Measured properties

composition & method & bond length [Å] \\
\hline
MnF2 (P42/mnm, rutile structure, the other two bonds of the octahedron, for Mn-F) & experiment & 2.1 \\
La (Fm-3m, β, for La-La, 293 K) & experiment & 3.8 \\